composition, source, activation energy of diffusion [kcal/mol]
"Zn0.9949Cu0.0051 (for Zn, in the basal plane)", experimental, 26
"AgMg (β, for Mg)", experimental, 48
"Be (polycrystal, for S, 1328 to 1473 K)", experimental, 77
"KCl (for Cl, 773 to 1003 K)", experimental, 52
"Ti (β (bcc), for Be, 1188 to 1573 K)", experimental, 40
Zn (for Zn), experimental, 24
"Cu (Fm-3m, fcc, for Au)", experimental, 50
Al (for Ce), experimental, 27
"Ti0.4U0.6 (γ, interdiffusion, for Ti, 1223 to 1348 K)", experimental, 38
"Nb (for Cr, 1220 to 1766 K)", experimental, 81
"Zr (Im-3m, polycrystal, β, for W, 1173 to 1523 K)", experimental, 56
"SiO2 (amorphous, for He)", experimental, 6.6
"Ti (Im-3m, β, 1 atm N2, for N, 1173 to 1873 K)", experimental, 34
"Fe (γ (fcc), for C)", experimental, 31
"Pb (various Tl concentrations, for Tl, 543 to 588 K)", experimental, 25
"Zn (polycrystal, for Zn, 473 to 688 K)", experimental, 23